Laboratory data

composition, source, unit cell
"B2O3 (powder, boron oxide-I)", experimental, "a = 4.334 Å, c = 8.334 Å"